Laboratory data

compound, source, formation enthalpy [kcal/mol]
"BeO (P63mc, wurtzite (bromellite))", experimental, -142